Values from experiment

composition	Curie temperature (experimental) [K]
Y9Co7 (weak itinerant ferromagnet)	4.5
CoRhFeO4 (Fd-3m, spinel)	355
Gd	291
La0.7Sr0.3Mn0.9Zr0.1O3	318